Measured properties

Ga (β, crystalline) was studied experimentally, and its superconducting temperature equals 6 K.

As measured, Pb3Ca (Pm-3m, L1_2) is found to have a superconducting temperature of 0.84 K.

As measured, La2Rh3Si5 (oI40 (Co3Si5U2 type)) is found to have a superconducting temperature of 4.45 K.

As measured, Re24Ti5 (I-43m, A12) is found to have a superconducting temperature of 6.6 K.

As measured, Mg0.47Tl0.53 (Pm-3m, B2, composition approximate) is found to have a superconducting temperature of 2.75 K.

As measured, YBa2Cu3O6.96 (powder) is found to have a superconducting temperature of 92.2 K.

As measured, Cu2.7Mo6S8 (film, evaporated film, also contains free Mo) is found to have a superconducting temperature of 8.1 K.

As measured, YBa2Cu3O7 (film, offset of transition, 150 nm film on SrTiO3) is found to have a superconducting temperature of 88.7 K.

As measured, HgBa2Ca3Cu4O10 (Hg-1234, oxygen excess x unspecified (O10+x)) is found to have a superconducting temperature of 123 K.

As measured, Cd0.18Tl0.82 is found to have a superconducting temperature of 2.54 K.

As measured, Os is found to have a superconducting temperature of 0.655 K.

CaC6 was studied experimentally, and its superconducting temperature equals 11.4 K.

As measured, SN ((SN)x polymer) is found to have a superconducting temperature of 0.26 K.

As measured, FeSe (P4/nmm, powder, PbO-type, non-intercalated FeSe remaining in lithium-ethylenediamine-intercalated sample) is found to have a superconducting temperature of 8 K.

As measured, YBa2Cu3O7 (123, orthorhombic) is found to have a superconducting temperature of 92 K.

As measured, La (β) is found to have a superconducting temperature of 5.95 K.